Researchers measured NaI (cubic, 298 K) and found that its elastic constant C11 is 30.2 GPa. When Mg1.86Fe0.14SiO4 (olivine, 298 K) is measured, the elastic constant C11 is 323.7 GPa. Researchers measured Pb (Fm-3m, fcc, 300 K) and found that its elastic constant C11 is 48.8 GPa. When Fe0.728Ga0.272 is measured, the elastic constant C11 is 221 GPa. Researchers measured VN (film, cubic, epitaxial single-crystal film on MgO(001), 1.2 um thick) and found that its elastic constant C11 is 530 GPa. Researchers measured Pb (300 K) and found that its elastic constant C11 is 46 GPa. When (Fe0.08Ca0.85Mn0.07)3Al2Si3O12 (Ia-3d, garnet) is measured, the elastic constant C11 is 317.7 GPa. When Zn (hexagonal, 293 K) is measured, the elastic constant C11 is 161 GPa. When Mg1.84Fe0.16SiO4 (olivine, olivine, 92% forsterite, 298 K) is measured, the elastic constant C11 is 323.7 GPa. Researchers measured NaClO3 and found that its elastic constant C11 is 50.9 GPa. Researchers measured C (Fd-3m, diamond, isotopically pure 12C) and found that its elastic constant C11 is 1079.9 GPa. Researchers measured Al68.7Pd21.7Mn9.6 (quasicrystal) and found that its elastic constant C11 is 215 GPa. Researchers measured InAs0.91Sb0.09 (F-43m, zincblende, undoped 2.7 um epitaxial layer, 298 K) and found that its elastic constant C11 is 73.7 GPa. When Y (P63/mmc, hcp, 300 K) is measured, the elastic constant C11 is 77.9 GPa. When ZnS (cubic) is measured, the elastic constant C11 is 101.1 GPa. Researchers measured W (cubic, 298 K) and found that its elastic constant C11 is 517 GPa.